Reported measurements

## Sm (rhombohedral, for Sm)
Measured results
ordered moment: 0.1 μB

## U3Sb4 (I-43d, Th3P4 type, U5-6 sites, net moment along [001], for U)
Measured results
ordered moment: 2.4 μB

## TmNi2Si2 (for Tm)
Measured results
ordered moment: 5.6 μB

## Er0.7Dy0.3 (c-axis component of cone at low temperature, average per rare-earth atom, along c)
Measured results
ordered moment: 6.3 μB